Laboratory data

Co9S8 (298 K) | measured | formation enthalpy -197 kcal/mol
GeO2 (298 K) | measured | formation enthalpy -131.7 kcal/mol